Ga (amorphous, film, deposited on cryogenic substrate) | measured | superconducting temperature 8.4 K